Measured properties

When SiO2 (C2/c, coesite, for Si-O) is measured, the bond length is 1.61 Å.
Researchers measured MgPt(CN)4(H2O)4.5 (intrachain Pt-Pt spacing, for Pt-Pt) and found that its bond length is 3.36 Å.
When CuBr2 (short equatorial bonds of elongated CuBr6 octahedron, for Cu-Br) is measured, the bond length is 2.4 Å.
When FeSb2 (Pnnm, marcasite/loellingite type, for Sb-Sb, 298 K) is measured, the bond length is 2.894 Å.
When VO2 (monoclinic distorted rutile, shorter of alternating metal-metal distances along chain, for V-V) is measured, the bond length is 2.62 Å.
Researchers measured AgF (rock salt, for Ag-F) and found that its bond length is 2.46 Å.
Researchers measured Cs8Mo30S32 (R-3, within Mo(5) triangle, for Mo-Mo) and found that its bond length is 2.651 Å.
When Pu3Al (SrPb3 type, for Pu-Al) is measured, the bond length is 3.181 Å.